Reported measurements

- AlO(OH) (Pnma, diaspore, for O-H): bond length (experimental) 0.99 Å
- Al2TiO5 (Cmcm, tialite, M2 site, shortest distance, for Al-O): bond length (experimental) 1.808 Å
- CuO (four short bonds, for Cu-O): bond length (experimental) 1.95 Å
- Zr70Ni10Au20 (amorphous, for Zr-Zr): bond length (experimental) 3.31 Å
- PbMoO4 (I41/a, wulfenite, scheelite type, shorter of two Pb-O distances, for Pb-O): bond length (experimental) 2.61 Å
- As (R-3m, rhombohedral A7, for As-As, 293 K): bond length (experimental) 2.51 Å
- Na8B18Se18 (P21/c, average, for B-B, 298 K): bond length (experimental) 1.78 Å
- TaF5 (NbF5 type, monoclinic, terminal F, average, for Ta-F): bond length (experimental) 1.77 Å
- Au (for Au-Au): bond length (experimental) 2.883 Å
- GaMo4S8 (F-43m, shortest Mo-S, to S(1), for Mo-S): bond length (experimental) 2.35 Å
- AgI (F-43m, sphalerite (B3), for Ag-I): bond length (experimental) 2.812 Å
- Cu3Bi(SeO3)2O2Cl (Pmmn, francisite, for Se-O): bond length (experimental) 1.7 Å
- RbTiOPO4 (mean of six bonds, Ti1 octahedron, for Ti-O): bond length (experimental) 1.976 Å
- MnO2 (P42/mnm, rutile, mean over the octahedron, for Mn-O): bond length (experimental) 1.88 Å
- InP (F-43m, sphalerite (B3), for In-P): bond length (experimental) 2.542 Å
- (NH4)3UO2F5 (Cm, monoclinic, for U-O): bond length (experimental) 1.9 Å